Values from experiment

Researchers measured Ta2H (β, body-centred tetragonal) and found that its unit cell is a = 3.38 Å, c = 3.41 Å.

Researchers measured Cu0.2Mg0.8Al2O4 (Fd-3m, powder, spinel) and found that its unit cell is a = 8.082 Å.

Researchers measured Cs2CuCl2Br2 (powder, orthorhombic, 298 K) and found that its unit cell is a = 10.115 Å, b = 7.868 Å, c = 12.818 Å.

When MoO2 (monoclinic distorted rutile, 298 K) is measured, the unit cell is a = 5.611 Å, b = 4.856 Å, c = 5.628 Å.

When Gd2O3 (cubic) is measured, the unit cell is a = 10.813 Å.

When CuFe6(PO4)4(OH)8(H2O)4 (chalcosiderite) is measured, the unit cell is a = 7.66 Å, b = 10.18 Å, c = 7.88 Å.

Researchers measured Cs2Hg3Sn2S8 (triclinic) and found that its unit cell is a = 7.878 Å, b = 9.157 Å, c = 6.803 Å.

Researchers measured YMnO3 (hexagonal, 298 K) and found that its unit cell is a = 6.13 Å, c = 11.4 Å.

Researchers measured PbHfO3 (orthorhombic) and found that its unit cell is a = 5.84 Å, b = 11.705 Å, c = 8.175 Å.

Researchers measured BaCdBi2 (I4/mmm, SrZnBi2 type) and found that its unit cell is a = 4.768 Å, c = 23.6 Å.

Researchers measured Tl (P63/mmc, hcp, 291 K) and found that its unit cell is a = 3.456 Å, c = 5.53 Å.

When SnV3 (Pm-3n, A15) is measured, the unit cell is a = 4.94 Å.

Researchers measured PuO2 (cubic) and found that its unit cell is a = 5.386 Å.

Researchers measured Ce3Br(SiS4)2 (monoclinic) and found that its unit cell is a = 15.715 Å.

When BiNi (P63/mmc, NiAs type) is measured, the unit cell is a = 4.072 Å, c = 5.345 Å.

When SrSi2 (powder, cubic, about 1.5 wt% Ca impurity) is measured, the unit cell is a = 6.515 Å.